Reported measurements

Measurements on Al2O3 (ceramic, alpha, 293 K) yield a thermal conductivity of 36 W/(m K). Measurements on Cs (150 K) yield a thermal conductivity of 38 W/(m K).